Laboratory data

Researchers measured Hf (Richardson plot value with fitted A) and found that its work function is 3.53 eV.
When Si ((110) face, 4x5 reconstructed surface, p-type) is measured, the work function is 4.55 eV.
When Ta (approximate value) is measured, the work function is 4.2 eV.
Researchers measured TaC (1400 K) and found that its work function is 3.77 eV.
Researchers measured Cu (polycrystal, fcc) and found that its work function is 4.55 eV.
Researchers measured U (Cmcm, α) and found that its work function is 3.63 eV.
Researchers measured Fe (γ, Richardson value) and found that its work function is 4.21 eV.
Researchers measured Si ((111) face, p-type, 1 ohm cm, 7x7 reconstructed, 298 K) and found that its work function is 5.05 eV.
When Nb is measured, the work function is 4.35 eV.
Researchers measured C (graphene, approximate value, graphene electrode) and found that its work function is 4.4 eV.
Researchers measured Cu ((110) face) and found that its work function is 4.5 eV.
Researchers measured CeB6 ((100) face, effective work function, zero-field, activated at 1923 K, 1873 K) and found that its work function is 3.02 eV.
When Fe (Im-3m, polycrystal, α, Richardson value with fitted prefactor) is measured, the work function is 4.5 eV.
When Rh (Fm-3m, fcc) is measured, the work function is 4.8 eV.
When Ca (polycrystal) is measured, the work function is 2.706 eV.
When Re ((11-22) face, clean surface) is measured, the work function is 4.95 eV.
Researchers measured UO2 (approximate value) and found that its work function is 3 eV.
Researchers measured Pb and found that its work function is 4 eV.
When W (average of many determinations) is measured, the work function is 4.5 eV.
Researchers measured Ta and found that its work function is 4.2 eV.
When AgBr (film, film on Ag, Fermi level assumed aligned with Ag substrate) is measured, the work function is 5.3 eV.
Researchers measured Si ((111) face, cleaved surface, high-resistivity p-type) and found that its work function is 4.85 eV.
When Ba (Im-3m, bcc (A2)) is measured, the work function is 2.29 eV.
Researchers measured Au (film) and found that its work function is 5.23 eV.